Experimental results

formula	bond length (experimental) [Å]
Nd (P63/mmc, hcp, for Nd-Nd)	3.6
BaThO3 (Pm-3m, perovskite, for Th-O)	2.2
Mo65Ge35 (amorphous, from Ge edge, for Ge-Mo, 298 K)	2.6
AgO (P21/c, Ag(1) site, two linear oxygens; Ag(2)-O is shorter, for Ag-O)	2.2
ZrS3 (P21/m, ZrSe3 type, variant A, S2 pair, for S-S)	2.1
PBH3(NH2)3 (P21/c, for P-B)	1.9
Co(NH3)4(H2O)2TlCl6 (Pa-3, for Tl-Cl)	2.5
Cu2Al4O7 (F-43m, three shorter bonds of AlO4 tetrahedron, for Al-O)	1.8